compound	magnetic order (experimental)
Ni50Mn25In25 (parent phase)	ferromagnetic
Tb (below 220.15 K)	ferromagnetic
MnBi (P63/mmc, NiAs type)	ferromagnetic
Sm2Co7B3 (P6/mmm)	ferromagnetic